Measured properties

## BAsO4
Experimental results
density: 3.64 g/cm³

## Cu26V2As6S32 (P-43n, colusite, calculated from X-ray cell)
Experimental results
density: 4.44 g/cm³